By experiment, one obtains for BP (F-43m, zincblende, along [100]) a longitudinal speed of sound of 10 km/s.
Measurements on SrSO4 (celestite, isotropic polycrystal average) yield a longitudinal speed of sound of 5.28 km/s.
Measurements on KAlSi3O8 (microcline, mean value for mineral) yield a longitudinal speed of sound of 5.7 km/s.
Measurements on K2Ca2Mg(SO4)4(H2O)2 (polyhalite, isotropic polycrystalline average) yield a longitudinal speed of sound of 5.3 km/s.
Measurements on K (along [110], 190 K) yield a longitudinal speed of sound of 2.73 km/s.
By experiment, one obtains for PbMoO4 (scheelite, along [001]) a longitudinal speed of sound of 3.63 km/s.
By experiment, one obtains for RbCl (298 K) a longitudinal speed of sound of 3.08 km/s.
By experiment, one obtains for Mg2SiO4 (Pnma, olivine, Hill average from single-crystal elastic constants, 298 K) a longitudinal speed of sound of 8.593 km/s.
Measurements on RbCl (Fm-3m, rock salt, Hill average of single-crystal elastic constants, 298 K) yield a longitudinal speed of sound of 3.074 km/s.
By experiment, one obtains for Ba8Al15Si31 (clathrate, sample B, 298 K) a longitudinal speed of sound of 6.18 km/s.
By experiment, one obtains for SiO2 (amorphous, fused quartz) a longitudinal speed of sound of 5.954 km/s.
By experiment, one obtains for CaCO3 (calcite, isotropic polycrystal average) a longitudinal speed of sound of 6.26 km/s.
By experiment, one obtains for Hg2Cl2 (calomel, along [100], 293 K) a longitudinal speed of sound of 1.6224 km/s.
Measurements on Fe yield a longitudinal speed of sound of 5.84 km/s.
By experiment, one obtains for MgAl5.2O8.8 (Fd-3m, polycrystal, spinel, Hill average from single-crystal data) a longitudinal speed of sound of 9.93 km/s.
Measurements on Al2O3 (isotropic average from single-crystal moduli, 1800 K) yield a longitudinal speed of sound of 10.12 km/s.
Measurements on Mo (along [100], 293 K) yield a longitudinal speed of sound of 6.72 km/s.
By experiment, one obtains for SiO2 (quartz, isotropic average) a longitudinal speed of sound of 6.05 km/s.
By experiment, one obtains for MgAl2O4 (spinel, along [111], 298 K) a longitudinal speed of sound of 10.5 km/s.
Measurements on NaClO3 (cubic, along [111], 298 K) yield a longitudinal speed of sound of 4.09 km/s.
Measurements on MgO (Fm-3m, rock salt, Hill average of single-crystal elastic constants, 298 K) yield a longitudinal speed of sound of 9.708 km/s.
By experiment, one obtains for Cu2SnS3 (polycrystal, high-temperature cubic) a longitudinal speed of sound of 4.95 km/s.
By experiment, one obtains for Mg2SiO4 (forsterite, synthetic specimen) a longitudinal speed of sound of 8.53 km/s.
By experiment, one obtains for Cd (isotropic solid, 293 K) a longitudinal speed of sound of 2.78 km/s.
By experiment, one obtains for Mg (polycrystal, 293 K) a longitudinal speed of sound of 5.78 km/s.
Measurements on InSb (along [110], 293 K) yield a longitudinal speed of sound of 3.8 km/s.
By experiment, one obtains for EuS (Fm-3m, cubic, along [110], 77 K) a longitudinal speed of sound of 4.09 km/s.
Measurements on MgF2 (along [110]) yield a longitudinal speed of sound of 8.15 km/s.
Measurements on Ag (quasi-isotropic, 298 K) yield a longitudinal speed of sound of 3.646 km/s.
By experiment, one obtains for SrTiO3 (Pm-3m, perovskite, Hill average of single-crystal elastic constants, 298 K) a longitudinal speed of sound of 8.029 km/s.
By experiment, one obtains for CsI (Pm-3m, CsCl type, Hill average from single-crystal constants, 286 K) a longitudinal speed of sound of 2.225 km/s.
Measurements on As2S3 (amorphous, 290 K) yield a longitudinal speed of sound of 2.58 km/s.